Experimental results

composition	density (measured) [g/cm³]
CoSi (P213, FeSi type)	6.65
SiO2 (low (α) cristobalite)	2.33